Values from experiment

When PrBa2Cu3O7 (oxygen content 7-delta) is measured, the Néel temperature is 16 K.
Researchers measured YbMnO3 and found that its Néel temperature is 80 K.
Researchers measured Mn2P and found that its Néel temperature is 103 K.
When FeTe (B10, Te-deficient, about FeTe0.8 to FeTe0.9) is measured, the Néel temperature is 63 K.
When FeO (wüstite, approximate, nonstoichiometric Fe1-xO) is measured, the Néel temperature is 195 K.
When La1.4Sr1.6Mn2O7 (n=2 Ruddlesden-Popper, approximate; onset of interplane antiferromagnetic coupling between ferromagnetic MnO2 bilayers) is measured, the Néel temperature is 60 K.
When MnSO4 is measured, the Néel temperature is 12 K.
Researchers measured La2CuO4.03 (nearly stoichiometric AF phase in phase-separated crystal, overall oxygen excess about 0.03) and found that its Néel temperature is 245 K.